SiO2 (at 2000 nm, quartz) by measurement -> refractive index 1.5
TiO2 (P42/mnm, at 589 nm, rutile, synthetic, in the basal plane) by measurement -> refractive index 2.616
NH4H2PO4 (at 1500 nm, in the basal plane) by measurement -> refractive index 1.491
CaCO3 (at 589 nm, biaxial polymorph, middle principal value) by measurement -> refractive index 1.681
Zn2(AsO4)(OH) (at 589 nm, adamite, least principal value) by measurement -> refractive index 1.708
Lu3Al5O12 (Ia-3d, garnet) by measurement -> refractive index 1.83
SiO2 (C2/c, at 589 nm, coesite, synthetic, middle principal value) by measurement -> refractive index 1.5955
Na8KSi9O18(OH)9(H2O)19 (P21/c, at 589 nm, megacyclite, least principal value) by measurement -> refractive index 1.46
ZnO (film, at 632.8 nm, sputtered on glass, oriented) by measurement -> refractive index 1.973
ZnSe (at 10000 nm, Irtran 4 material) by measurement -> refractive index 2.407
HgS (at 1060 nm, along c, 293 K) by measurement -> refractive index 2.99
(NH4)2SO4 (at 671 nm, greatest principal value, 298 K) by measurement -> refractive index 1.5297
KTa0.65Nb0.35O3 (cubic perovskite, paraelectric phase) by measurement -> refractive index 2.29
Lu2SiO5 (C2/c, average index, Ce-doped) by measurement -> refractive index 1.82
CoSi2 (Fm-3m, at 258 nm, fluorite) by measurement -> refractive index 2.184
Pb2Al4(CO3)4(OH)8(H2O)3 (at 589 nm, dundasite, approximate, middle principal value) by measurement -> refractive index 1.716
GaAs by measurement -> refractive index 3.36
ZrSiO4 (at 589 nm, zircon, high zircon, natural gem, greatest principal value) by measurement -> refractive index 2.01
SnO2 (at 589 nm, cassiterite, natural crystal, along c) by measurement -> refractive index 2.0934
InAs0.4P0.6 (at 25000 nm) by measurement -> refractive index 2.75
Mg3B7O13Cl (at 589 nm, boracite, middle principal value) by measurement -> refractive index 1.667
Si3N4 (amorphous, film, encapsulant film on GaAs) by measurement -> refractive index 2.03
PbFe2(AsO4)2(OH)2 (Cccm, at 589 nm, carminite, middle principal value) by measurement -> refractive index 2.07
ZnSe (polycrystal, at 3000 nm) by measurement -> refractive index 2.43